According to lab measurements, Li (373 K) has a thermal conductivity of 80 W/(m K).
In the laboratory, Fe0.879Si0.121 (polycrystal, rapidly quenched, Fe-6.5 wt% Si, 304 K) shows a thermal conductivity of 18.8 W/(m K).
In the laboratory, Bi2S3 (polycrystal, 2.7e+19 carriers per cm³, lattice part, doped with 0.5 mol% PbBr2, 298 K) shows a thermal conductivity of 0.923 W/(m K).
In the laboratory, Ni (99.95% Ni + Co, 298 K) shows a thermal conductivity of 92 W/(m K).
According to lab measurements, Ag (973 K) has a thermal conductivity of 376 W/(m K).
According to lab measurements, HfB2 (ceramic, hot pressed, 95.2% dense, 98.2% purity, 473 K) has a thermal conductivity of 78 W/(m K).
According to lab measurements, PbBaSrCaNaBiTi6O18 (perovskite, 298 K) has a thermal conductivity of 1.15 W/(m K).
In the laboratory, MgO (100 K) shows a thermal conductivity of 270 W/(m K).
In the laboratory, Ge (1e+14 carriers per cm³, Cu-doped, 194 K) shows a thermal conductivity of 90 W/(m K).
In the laboratory, Si (800 K) shows a thermal conductivity of 42 W/(m K).
According to lab measurements, Cd (500 K) has a thermal conductivity of 99 W/(m K).
According to lab measurements, Al2TiO5 (ceramic, orthorhombic, 293 K) has a thermal conductivity of 2 W/(m K).
In the laboratory, MgO (ceramic, 673 K) shows a thermal conductivity of 18 W/(m K).
In the laboratory, Al2O3 (ceramic, corrected to zero porosity, 373 K) shows a thermal conductivity of 30.24 W/(m K).
In the laboratory, PbSe (polycrystal, total, n-type, doped with 0.34% PbCl2, spark plasma sintered, 923 K) shows a thermal conductivity of 1.8 W/(m K).
According to lab measurements, Al2O3 (polycrystal, 98% dense, 300 K) has a thermal conductivity of 36 W/(m K).
According to lab measurements, Al2O3 (298 K) has a thermal conductivity of 39 W/(m K).
In the laboratory, Pt (1473 K) shows a thermal conductivity of 88.9 W/(m K).
According to lab measurements, Bi2Te3 (204 K) has a thermal conductivity of 2.8 W/(m K).
In the laboratory, Mg (hexagonal, 298 K) shows a thermal conductivity of 157 W/(m K).
According to lab measurements, AgSbSe2 (lattice part, 298 K) has a thermal conductivity of 0.48 W/(m K).
According to lab measurements, Si3N4 (ceramic, hot isostatically pressed, average of commercial grades) has a thermal conductivity of 32 W/(m K).
According to lab measurements, BeO (ceramic, 373 K) has a thermal conductivity of 230 W/(m K).
In the laboratory, KCl (273 K) shows a thermal conductivity of 7 W/(m K).
In the laboratory, Os (600 K) shows a thermal conductivity of 85 W/(m K).
In the laboratory, Al2O3 (ceramic, corundum, substrate ceramic, approximate) shows a thermal conductivity of 29 W/(m K).
In the laboratory, Fe (Armco iron, 99.75% pure, 1000 K) shows a thermal conductivity of 32.3 W/(m K).
In the laboratory, Si (film, single-crystal SOI layer, 0.83 um thick, undoped, 300 K) shows a thermal conductivity of 98 W/(m K).
According to lab measurements, Fe3Al2(SiO4)3 (almandine, 298 K) has a thermal conductivity of 3.6 W/(m K).
According to lab measurements, Sr5(PO4)3F (Yb-doped laser material) has a thermal conductivity of 2 W/(m K).
In the laboratory, Be (smoothed by polynomial fit in temperature, 273 K) shows a thermal conductivity of 207.97 W/(m K).
According to lab measurements, Ti (1500 K) has a thermal conductivity of 25.8 W/(m K).